Laboratory data

Task: give the experimental result for As2Se3 (amorphous, liquid quenched, 300 K).
Answer: optical gap 1.76 eV

Task: give the experimental result for Cs3Sb2I9 (film).
Answer: optical gap 2.0 eV

Q: What optical gap has been measured for Pb4SeBr6 (approximate value, reflectance, 298 K)?
A: 1.6 eV.

Task: give the experimental result for InSb (edge taken at absorption coefficient 10 cm-1, optical absorption edge, 300 K).
Answer: optical gap 0.17 eV